SiC (Si-C component of Si core-level spectrum, n-type wafer after Ni mask stripping, for Si) | measured | core-level binding energy 100.3 eV
In2O3 (In photoelectron line, for In) | measured | core-level binding energy 444.8 eV
K2Fe4O7 (powder, 2p3/2, for Fe) | measured | core-level binding energy 711.3 eV
SiC (2p, for Si) | measured | core-level binding energy 100.4 eV
Ti (2p3/2, worn pin surface, for Ti) | measured | core-level binding energy 453.8 eV
NiCo2O4 (spinel, Ni 2p3/2, Ni2+ component, for Ni) | measured | core-level binding energy 854.6 eV
Mg3Si4O10(OH)2 (2p, for Si) | measured | core-level binding energy 103.6 eV
CoO (2p3/2, for Co) | measured | core-level binding energy 780.2 eV
Al (film, Al 2p, metallic component in oxidised AlN film, for Al) | measured | core-level binding energy 72.4 eV
CaO (O 1s, for O) | measured | core-level binding energy 529.8 eV
BiOBr (powder, Bi 4f7/2, Bi3+ component, microplates, for Bi) | measured | core-level binding energy 160.1 eV
U (4p1/2, for U) | measured | core-level binding energy 1271 eV